Reported measurements

compound	refractive index (measured)
NaBeSi3O7(OH) (C2/c, at 589 nm, eudidymite, middle principal value)	1.546
K2ZrF6 (monoclinic, greatest principal value)	1.466
Cd (P63/mmc, at 630 nm, close-packed hexagonal)	1.13
Co3(AsO4)2(H2O)8 (at 589 nm, erythrite, least principal value)	1.626